Reported measurements

formula & method & melting point [K] \\
\hline
PbSiO3 & experiment & 1040 \\
Na6P6O18 & experiment & 883.15 \\
Ar (fcc) & experiment & 83.81 \\
LiCl (α) & experiment & 883 \\
RbTiOAsO4 & experiment & 1383 \\
LiClO3(H2O)3 (congruent) & experiment & 281 \\
RbOH (orthorhombic) & experiment & 655 \\
W & experiment & 3675 \\
HgCl2 & experiment & 550.15 \\
BaTiSiO5 & experiment & 1670 \\
Na2MoO4 (γ-orthorhombic) & experiment & 960 \\
Xe (solid) & experiment & 161.4 \\
Ba(OH)2(H2O)8 (congruent) & experiment & 351 \\
CuAlS2 & experiment & 1575 \\
Fe (approximate) & experiment & 1809 \\
Ir (fcc) & experiment & 2719 \\
SmI2 & experiment & 793.15 \\
Na2KP3O9 (congruent) & experiment & 832 \\
N2 (solid, triple point) & experiment & 63.2 \\
O2 (solid, triple point) & experiment & 54.33 \\
SrSiO3 & experiment & 1851 \\
Mo (marked uncertain) & experiment & 2890 \\
LiNbO3 (R3c, congruent composition) & experiment & 1513 \\
Se & experiment & 490.6 \\
EuO (reported values spread ±158 K) & experiment & 2131 \\
Sn (99.8+% pure) & experiment & 505 \\
ZnTe (sphalerite) & experiment & 1568 \\
Fe3Al & experiment & 1753 \\
SiH4 (triple point) & experiment & 88.5 \\
F2 (solid, at 1 atm) & experiment & 53.49 \\
Ir (IPTS-68 scale) & experiment & 2720 \\
Y2O3 & experiment & 2686 \\